## LuRu4B4 (tI72 (LuRu4B4 type))
Experimental results
superconducting temperature: 2 K

## Nb (wire)
Experimental results
superconducting temperature: 9.3 K

## Pb (cubic)
Experimental results
superconducting temperature: 7.19 K

## ErIr4B4 (CeCo4B4 type)
Experimental results
superconducting temperature: 2.1 K

## NbN0.93
Experimental results
superconducting temperature: 15.9 K

## Ga (amorphous, film, vapour-deposited at liquid helium temperature)
Experimental results
superconducting temperature: 8.4 K

## Bi2Sr2Ca2Cu3O10 (film, Bi2223, maximum reported)
Experimental results
superconducting temperature: 110.4 K

## Ba0.8Ca0.2Pt4Ge12 (filled skutterudite)
Experimental results
superconducting temperature: 5.2 K

## Nb (polycrystal, drawn wire)
Experimental results
superconducting temperature: 9.5 K

## GeTe (semiconductor)
Experimental results
superconducting temperature: 0.3 K

## Nb2.98Ge (Pm-3n, film, A-15, onset, transition ends at 20.2 K)
Experimental results
superconducting temperature: 21.9 K

## SN (polymeric (SN)x)
Experimental results
superconducting temperature: 0.29 K

## Bi2Sr2CaCu2O8 (Bi2212, slightly overdoped, approximate)
Experimental results
superconducting temperature: 80 K

## YBa2Cu3O7 (film, oxygen deficiency below 0.1, c-axis oriented, 300 nm on SrTiO3)
Experimental results
superconducting temperature: 90 K

## La1.82Ca1.18Cu2O6.02
Experimental results
superconducting temperature: 52.4 K

## La1.8Sr0.2CuO4
Experimental results
superconducting temperature: 36 K